By experiment, one obtains for NaAlSi3O8 (low albite, x2 parallel to b, x1 perpendicular to b and c) an elastic constant C35 of 7.1 GPa.
By experiment, one obtains for NaAlSi2O6 (jadeite, 298 K) an elastic constant C35 of 28 GPa.
Measurements on CaMgSi2O6 (diopside) yield an elastic constant C35 of 43 GPa.
Measurements on CaSO4(H2O)2 (gypsum, 298 K) yield an elastic constant C35 of -17.4 GPa.